Laboratory data

compound	bond length (measured) [Å]
CuCl (zinc blende, for Cu-Cl)	2.36
Y (α, hP2, for Y-Y, 298 K)	3.557
GaSb (F-43m, zincblende, from lattice constant, for Ga-Sb, 298 K)	2.639
La0.5Ca0.5MnO3 (approximate, long bond at Mn3+ site, charge-ordered, low temperature, for Mn-O)	2.07
K8Nb7P7O39 (P-1, shortest at K1 site, average structure of modulated phase, for K-O, 293 K)	2.71
KTeF5 (Pbcm, basal F1 site, for Te-F)	1.953
Fe3P (crystalline, nearest P-P separation, not a bond, for P-P)	3.53
VN (Fm-3m, NaCl type (B1), for V-N)	2.072
Na8Si7O18 (mean over octahedral Si site, for Si-O, 298 K)	1.816
KNa3Al4Si4O16 (P63, nepheline, mean of 8 Na-O distances, for Na-O)	2.62
Na10Li2(MnO4)4 (for Mn-O)	1.7
InOCl (Pmmn, FeOCl type, for In-O)	2.16
BiOBr (P4/nmm, PbFCl type, four halogens in same layer, for Bi-Br)	3.18
Co2SiO4 (Fd-3m, spinel (γ), average over polyhedra, for Co-O, 298 K)	2.104
Na2Si2O5 (α, mean, non-bridging oxygen, for Si-O)	1.578
TeI4 (ZrCl4 type, shortest of the inequivalent bonds, for Te-I)	2.769
PtAs2 (pyrite type, for As-As, 298 K)	2.42
Al3Ge2NiY3 (P-62m, ordered Fe2P-type variant, for Y-Ge)	2.965
Al(OH)3 (gibbsite, mean octahedral distance, for Al-O)	1.91
TlSe (I4/mcm, four-coordinate Tl(2) site, for Tl-Se)	2.68
CaMnO3 (Pnma, powder, orthorhombic perovskite, average over MnO6 octahedron, for Mn-O, 298 K)	1.9
ZnGeP2 (chalcopyrite, for Ge-P)	2.332
Rb2Pd(CN)4(H2O) (Pnna, mean, for C-N)	1.13
KH2PO4 (average P-O bond length, for P-O)	1.538
Pu6Fe (I4/mcm, U6Mn type, for Fe-Fe)	2.68
Ba3Cu2O4Cl2 (Pmma, Cu1 site, for Cu-O, 127 K)	1.984
ReCl5 (P21/c, terminal Cl, for Re-Cl)	2.244
TcOF4 (high-temperature form, cyclic trimers, for Tc-O)	1.66
Ag (Fm-3m, fcc, for Ag-Ag, 298 K)	2.888
Po (simple rhombohedral, for Po-Po)	3.35
Co78B22 (amorphous, for Co-Co, 298 K)	2.57
Bi4Ge3O12 (I-43d, eulytite, for Ge-O)	1.75